{"formula": "Cs3Bi(NO2)6", "source": "measured", "unit cell": "a = 11.19 Å"}
{"formula": "Ca2Al(OH)6Cl0.5(CO3)0.25(H2O)2.4 (hydrocalumite)", "source": "measured", "unit cell": "a = 10.02 Å, b = 5.75 Å, c = 16.29 Å"}
{"formula": "AuSeCl", "source": "measured", "unit cell": "a = 6.69 Å, b = 11.85 Å, c = 7.24 Å"}
{"formula": "Li2Se (Fm-3m, fluorite type)", "source": "measured", "unit cell": "a = 6.01 Å"}